According to lab measurements, Li (Im-3m, bcc, adiabatic, 298 K) has an elastic constant C11 of 13.42 GPa.

According to lab measurements, Kr (Fm-3m, fcc, first sound, 114 K) has an elastic constant C11 of 2.657 GPa.

According to lab measurements, Al has an elastic constant C11 of 114.3 GPa.

According to lab measurements, Nb (Im-3m, bcc) has an elastic constant C11 of 246 GPa.